Measured properties

Os(NH3)6Br3 (for Os, 90 K) | experimental | effective paramagnetic moment 1.62 μB
YbCo2Zn19.74Cd0.26 (for Yb, along [111], 100 to 300 K) | experimental | effective paramagnetic moment 4.49 μB
NdOs4B4 (P42/n, NdCo4B4 type, for Nd) | experimental | effective paramagnetic moment 3.88 μB
K2MnF5(H2O) (for Mn, 298 K) | experimental | effective paramagnetic moment 3.32 μB
Co0.05Au0.95 (spin-glass alloy, clusters may enhance moment, for Co) | experimental | effective paramagnetic moment 3 μB
ErPt2Al3 (Cmmm, YPt2Al3 type, for Er) | experimental | effective paramagnetic moment 9.77 μB
Co (from Curie constant above Curie point, for Co) | experimental | effective paramagnetic moment 3.13 μB
VF2 (rutile, value at the stated temperature, for V, 300 K) | experimental | effective paramagnetic moment 3.36 μB
Yb2S3 (for Yb, 300 K) | experimental | effective paramagnetic moment 4.52 μB
DyP (for Dy) | experimental | effective paramagnetic moment 9.9 μB
KCrOF4 (orthorhombic, for Cr, 298 K) | experimental | effective paramagnetic moment 1.8 μB
Rb2Ni2O5 (tetragonal, for Ni) | experimental | effective paramagnetic moment 1.7 μB